- CaSiO3 (at 589 nm, pseudowollastonite (α)): refractive index (experimental) 1.615
- HgO (at 589 nm, montroydite, greatest principal value): refractive index (experimental) 2.65